Values from experiment

composition	activation energy of diffusion (lab-measured) [kJ/mol]
Mg (hexagonal, for Mg, in the basal plane)	138.2
V (for O, 447 K)	122.6